Experimental results

Task: give the experimental result for Ba4C60 (orthorhombic).
Answer: superconducting temperature 6.8 K

Task: give the experimental result for NdNi0.64Bi2.
Answer: superconducting temperature 4 K

Task: give the experimental result for TaRh (P42/mnm, CrFe type (tetragonal)).
Answer: superconducting temperature 2 K

Task: give the experimental result for Tl1.6Hg0.4Ba2Ca2Cu3O10 (polycrystal).
Answer: superconducting temperature 126 K

Q: What superconducting temperature has been measured for YBa2Cu3O6.9 (zero resistance, approximate oxygen content)?
A: 88 K.

Q: What superconducting temperature has been measured for VN0.82?
A: 2.9 K.

Task: give the experimental result for HgBa2CuO4.5 (nominal oxygen content).
Answer: superconducting temperature 94 K

Task: give the experimental result for LaMo6S8 (Chevrel phase).
Answer: superconducting temperature 7.1 K